Values from experiment

[measured] Dy (P63/mmc, hcp, onset of incommensurate helical order): Néel temperature = 178 K
[measured] Sr2.5Ca11.5Cu24O41 (low field, 50 G): Néel temperature = 2.3 K
[measured] HoCo2B2 (I4/mmm, ThCr2Si2 type): Néel temperature = 8.5 K
[measured] LuMnO3: Néel temperature = 91 K
[measured] TlMnCl3 (weakly ferromagnetic at 108 K): Néel temperature = 118 K
[measured] Sr2YRu0.9Cu0.1O6 (approximate): Néel temperature = 23 K
[measured] Fe0.47Zn0.53F2: Néel temperature = 36 K
[measured] Co0.67Mg0.33O: Néel temperature = 155 K